By experiment, one obtains for Pb0.96Mn0.04Te (Fm-3m, 5e+19 carriers per cm³, NaCl type, conductivity mass, n-type) an electron mass of 0.097 m_e. Measurements on Si (Fd-3m, diamond, density-of-states average) yield an electron mass of 1.08 m_e. By experiment, one obtains for ZnS (F-43m, zincblende) an electron mass of 0.38 m_e. By experiment, one obtains for AlAs (cubic, X valley, low temperature, transverse) an electron mass of 0.22 m_e.